Ni (below Curie temperature, for H) | measured | diffusion prefactor D0 0.0048 cm²/s
Si (for Si, 1128 to 1661 K) | measured | diffusion prefactor D0 530 cm²/s
Ag (polycrystal, for Ge, 913 to 1143 K) | measured | diffusion prefactor D0 0.084 cm²/s
Li (polycrystal, purity listed as 92.5%, for Cd, 353 to 447 K) | measured | diffusion prefactor D0 2.4 cm²/s